Experiments find that RbI (298 K) has a formation enthalpy of -332 kJ/mol.
Experiments find that LiAlSiO4 (eucryptite, 298 K) has a formation enthalpy of -2115 kJ/mol.
Experiments find that FeSe2 (derived from measured decomposition enthalpy at 857 K, 298.15 K) has a formation enthalpy of -108.7 kJ/mol.
Experiment gives GdSb (300 K) a formation enthalpy of -262 kJ/mol.
Experiment gives Nb2O5 a formation enthalpy of -1847 kJ/mol.
Experiments find that FeOOH (α, goethite, 298 K) has a formation enthalpy of -559.3 kJ/mol.
Experiments find that VO (face-centred cubic, 298 K) has a formation enthalpy of -431.8 kJ/mol.
Experiment gives ReO2 (298 K) a formation enthalpy of -451.76 kJ/mol.
Experiments find that CaCO3 (R-3c, calcite, 298.15 K) has a formation enthalpy of -1205 kJ/mol.
Experiments find that Sm(NO3)3(H2O)4 (tetrahydrate) has a formation enthalpy of -2469 kJ/mol.
Experiment gives Cr2O3 (rhombohedral, 298 K) a formation enthalpy of -1134.7 kJ/mol.
Experiments find that AgCl (298 K) has a formation enthalpy of -126.83 kJ/mol.